Reported measurements

## YPO4 (at 589 nm, xenotime, along c)
Measured results
refractive index: 1.8155

## Pb2Mn2Si2O9 (Pbcn, at 589 nm, kentrolite, least principal value)
Measured results
refractive index: 2.1

## CaCO3 (at 589 nm, aragonite, middle principal value)
Measured results
refractive index: 1.6826

## Ba2NaNb5O15 (at 633 nm, orthorhombic tungsten bronze, least principal value, 298 K)
Measured results
refractive index: 2.221

## Na2HAsO4(H2O)7 (at 589 nm, least principal value, 298 K)
Measured results
refractive index: 1.462

## LiNbO3 (at 600 nm, in the basal plane)
Measured results
refractive index: 2.288

## GaAs (at 10000 nm)
Measured results
refractive index: 3.2952

## SiC (at 589 nm, moissanite, hexagonal, along c)
Measured results
refractive index: 2.691

## GaAs (film, at 1310 nm)
Measured results
refractive index: 3.4058

## Bi2U2O9(H2O)3 (at 589 nm, uranosphaerite, greatest principal value)
Measured results
refractive index: 2.06

## InP (F-43m, at 590 nm, zinc blende)
Measured results
refractive index: 3.45

## MgF2 (at 590 nm, in the basal plane)
Measured results
refractive index: 1.3776

## Pr2(SO4)3(H2O)8 (C2/c, at 589 nm, middle principal value)
Measured results
refractive index: 1.5494

## SiO2 (at 1600 nm, quartz, along c)
Measured results
refractive index: 1.5355

## Ca2CuB2(OH)12 (at 589 nm, greatest principal value)
Measured results
refractive index: 1.615

## Ag3SbS3 (pyrargyrite, red light, in the basal plane)
Measured results
refractive index: 3.084